Measurements on NH4MnF3 (Pm-3m, cubic perovskite) yield a density of 2.8 g/cm³.
By experiment, one obtains for Er2GeO5 a density of 7.3 g/cm³.
By experiment, one obtains for IrPS (pyrite type, 298 K) a density of 9.4 g/cm³.
By experiment, one obtains for CaSiO3 (P21/c) a density of 2.9 g/cm³.
By experiment, one obtains for Al (99.5% purity, dense, 293 K) a density of 2.7 g/cm³.
Measurements on Pu (γ, face-centred orthorhombic, high-temperature phase, actual measurement temperature unclear) yield a density of 17 g/cm³.
By experiment, one obtains for NiCO3 (R-3c, gaspeite) a density of 4.4 g/cm³.
By experiment, one obtains for HfO2 a density of 10 g/cm³.